Band gap
- Tl2CdGeSe4: 1.71 eV
- Tl4CdI6: 2.8 eV